For RuP4, the band gap is 0.38 eV. CeRuSi has no band gap: it is a metal.